Reported measurements

Ca3Si2O7 (rankinite) by measurement -> unit cell a = 10.6 Å, b = 8.92 Å, c = 7.89 Å
Lu2(SO4)3(H2O)8 (monoclinic) by measurement -> unit cell a = 18.088 Å, b = 6.64 Å, c = 13.4 Å
Cs2NaFeF6 (Fm-3m, elpasolite, metastable high-pressure phase) by measurement -> unit cell a = 8.739 Å
AgCd (P63/mmc, A3) by measurement -> unit cell a = 2.975 Å, c = 4.825 Å
Mn39Si68 (Nowotny chimney ladder, tetragonal) by measurement -> unit cell a = 5.52 Å
CeBe13 by measurement -> unit cell a = 10.376 Å
Fe2Nb (P63/mmc, MgZn2 type) by measurement -> unit cell a = 4.837 Å, c = 7.885 Å
LiBaN (hexagonal) by measurement -> unit cell a = 6.79 Å, c = 8.05 Å
Li3BN2 (P42212, α) by measurement -> unit cell a = 4.644 Å, c = 5.259 Å
Ca10(PO4)6Br2 (P63/m, apatite) by measurement -> unit cell a = 9.768 Å
Fe3C by measurement -> unit cell a = 4.52 Å, b = 5.09 Å, c = 6.74 Å
Rb2(RuCl4(H2O)(NO))Cl(H2O) by measurement -> unit cell a = 11.476 Å, b = 6.751 Å, c = 15.914 Å
Al2Mg2Al(Si3AlO10)(OH)8 (sudoite) by measurement -> unit cell a = 5.21 Å, b = 9.02 Å, c = 14 Å
TlBaSrCaCu2O7 (ceramic, 1212 type, single Tl-O layer, tetragonal, oxygen content not determined, nominal O7) by measurement -> unit cell a = 3.85 Å, c = 12.3 Å
SmVO4 (I41/amd, powder, wakefieldite (tetragonal)) by measurement -> unit cell a = 7.249 Å, c = 6.377 Å
Sb3O6(OH) (cubic) by measurement -> unit cell a = 10.28 Å
AmSe (Fm-3m, NaCl type) by measurement -> unit cell a = 5.821 Å
Ge (fcc lattice) by measurement -> unit cell a = 5.657 Å
Cu4Zn8(TeO3)3(OH)18 (P6322, quetzalcoatlite) by measurement -> unit cell a = 10.097 Å, c = 4.944 Å
Pd3Y (Pm-3m, ordered Cu3Au type) by measurement -> unit cell a = 4.076 Å
Sr3Ru2O7 by measurement -> unit cell a = 3.888 Å, c = 20.717 Å
Ca2SiO4 (β (monoclinic), stabilised with 0.5% B2O3) by measurement -> unit cell a = 5.513 Å, b = 6.76 Å, c = 9.326 Å
CaNiBN (tetragonal) by measurement -> unit cell c = 7.636 Å
Cr(H2O)6Cl3 (J2_2 type) by measurement -> unit cell a = 11.92 Å, c = 11.91 Å
Cu2CoGeSe4 (orthorhombic) by measurement -> unit cell c = 5.5 Å
InTe (I4/mcm, tetragonal) by measurement -> unit cell a = 8.437 Å, c = 7.139 Å
Co1.32Mo6S8 by measurement -> unit cell a = 9.55 Å
ZrB12 (Fm-3m, D2_f (UB12 type)) by measurement -> unit cell a = 7.388 Å
Cu6Sn5 (P63/mmc, NiAs type) by measurement -> unit cell a = 4.2 Å
MgO (Fm-3m, rock salt) by measurement -> unit cell a = 4.201 Å
Al6(PO4)4(OH)6(H2O)11 (kobokoboite, triclinic) by measurement -> unit cell a = 7.46 Å, c = 12.385 Å
EuSi (CrB type) by measurement -> unit cell a = 4.694 Å, b = 11.14 Å, c = 3.981 Å